Bi1.84Pb0.34Sr1.91Ca2.03Cu3.06O10 (ceramic, Bi-2223 (110 K phase), tetragonal, nominal starting composition, oxygen content not determined) | experimental | unit cell a = 5.396 Å, c = 37.18 Å
H2 (P63/mmc, powder, hcp, pure parahydrogen, 1.65 K) | experimental | unit cell a = 3.75 Å
Na2Li10MnNb12O38(H2O)44 (trigonal, 273 to 277 K) | experimental | unit cell a = 12.03 Å, c = 44.3 Å
Rb5Gd(MoO4)4 | experimental | unit cell a = 10.604 Å, b = 18.349 Å, c = 14.725 Å